Laboratory data

formula	heat capacity (experimental) [J/(mol K)]
LaF3	99
CdTe (F-43m, zincblende, 298.15 K)	50